Laboratory data

As measured, Ge (diamond structure, 298 K) is found to have a breakdown field of 0.1 MV/cm.

BaTiO3 (dc, 423 K) was studied experimentally, and its breakdown field equals 0.01 MV/cm.

SiO2 (amorphous, fused silica) was studied experimentally, and its breakdown field equals 0.1 MV/cm.

C (Fd-3m, polycrystal, diamond) was studied experimentally, and its breakdown field equals 3.5 MV/cm.

BeO (ceramic, 3.17 mm thick, 94% dense) was studied experimentally, and its breakdown field equals 0.118 MV/cm.

Si3N4 (amorphous, film, PECVD film on GaN, MISFET structure) was studied experimentally, and its breakdown field equals 1.5 MV/cm.

As measured, CaF2 (Fm-3m, film, fluorite, best reported, epitaxial film on Si, 298 K) is found to have a breakdown field of 3 MV/cm.

SiO2 (film, reactively sputtered film 0.1 um thick) was studied experimentally, and its breakdown field equals 3 MV/cm.

As measured, Ta2O5 (film, 44.6 nm ECR-PECVD film on n-Si, defined at leakage of 1e-6 A/cm2) is found to have a breakdown field of 6.8 MV/cm.

As measured, Si (1e+17 carriers per cm³, n-type, donor doping 1e17 cm-3, 300 K) is found to have a breakdown field of 0.6 MV/cm.

SiC (4H, n-type) was studied experimentally, and its breakdown field equals 2.2 MV/cm.

Y2O3 (film) was studied experimentally, and its breakdown field equals 4.5 MV/cm.